Reported measurements

Researchers measured MgF2 (P42/mnm, tetragonal, for Mg-F) and found that its bond length is 1.99 Å.